Measured properties

## Fe3Al2Si3O12 (Ia-3d, garnet (almandite), isothermal, K0' set to 4.0, 298 K)
Lab-measured results
bulk modulus: 180 GPa

## NaBr (Fm-3m, rocksalt, 293 K)
Lab-measured results
bulk modulus: 20 GPa

## Al (polycrystal, rolled)
Lab-measured results
bulk modulus: 77 GPa

## CsCdF3 (Pm-3m, perovskite (cubic), adiabatic, 298 K)
Lab-measured results
bulk modulus: 63 GPa

## Ag
Lab-measured results
bulk modulus: 100 GPa

## GaAs (4-coordinate)
Lab-measured results
bulk modulus: 75 GPa

## Mn0.9Mg1.1Si2O6 (P21/c, kanoite)
Lab-measured results
bulk modulus: 117 GPa

## SiC (1273 K)
Lab-measured results
bulk modulus: 191 GPa

## PbTiO3 (powder, tetragonal perovskite, Birch-Murnaghan fit, K0' fixed at 4, 298 K)
Lab-measured results
bulk modulus: 82 GPa

## Ca3Al2(SiO4)3 (Ia-3d, grossular garnet, adiabatic, isotropic average, 1000 K)
Lab-measured results
bulk modulus: 158 GPa

## Mg2SiO4 (wadsleyite, anhydrous, K' = 4.3)
Lab-measured results
bulk modulus: 167 GPa

## CaMgSi2O6 (adiabatic, 298 K)
Lab-measured results
bulk modulus: 114 GPa

## Fe3O4 (Fd-3m, magnetite)
Lab-measured results
bulk modulus: 186 GPa

## K2.8Li1.55Nb5.11O15 (tetragonal, Hill average of single-crystal constants, adiabatic, 298 K)
Lab-measured results
bulk modulus: 97 GPa

## Mg2SiO4 (polycrystal, forsterite, adiabatic, polycrystalline average, 298 K)
Lab-measured results
bulk modulus: 129 GPa

## NaClO3 (from single-crystal elastic constants, 298 K)
Lab-measured results
bulk modulus: 26 GPa